Reported measurements

| formula | diffusion coefficient [cm²/s], lab-measured |
|---|---|
| Fe (Im-3m, α, partial diffusion coefficient, for Ti, 1273 K) | 2.1e-10 |
| SiO2 (amorphous, literature values vary by orders of magnitude with concentration and ambient, for B, 1373 K) | 4.6e-17 |
| Fe (γ, for Fe, 1373 K) | 9e-12 |
| Fe (with 2.2 at% C, for C, 1273 K) | 3.7e-07 |
| LiGa (β, 50.0 at.% Li, for Li, 298 K) | 8.5e-07 |
| Li4Ti5O12 (Fd-3m, spinel, chemical diffusion coefficient, approximate, for Li, 298 K) | 2e-08 |
| Cu0.345Zn0.655 (I-43m, γ, D8_2 cubic, 65.3-65.7 at% Zn, from interdiffusion and marker movement, for Cu, 748 K) | 1.6e-08 |
| Si (for B, 1473 K) | 1.1e-12 |
| GeO2 (film, 1 atm N2, 10 s anneal, initial interface assumed abrupt, for O, 873 K) | 1e-14 |
| Ag (for Sb, 1033 K) | 1.4e-09 |
| Mg (approximate value, for Mg, 773 K) | 8.3e-10 |
| SiC (effective, slow branch, for Al, 2073 K) | 3e-14 |
| Na (self-diffusion, for Na, 194.4 K) | 1.59e-12 |
| Fe (Fm-3m, γ, partial diffusion coefficient, for Ti, 1273 K) | 7.2e-12 |
| Ag (chemical diffusion, 22.55 at.% Zn alloy, for Zn, 1023 K) | 1.3e-08 |
| Ge (for Cu, 1073 K) | 2.7e-05 |